Measurements on Pt (273 K) yield a thermal conductivity of 75 W/(m K). Measurements on BeO (298 K) yield a thermal conductivity of 273.7 W/(m K). By experiment, one obtains for In (373 K) a thermal conductivity of 76 W/(m K). Measurements on SiO2 (amorphous, film, deposited from TEOS) yield a thermal conductivity of 1.26 W/(m K).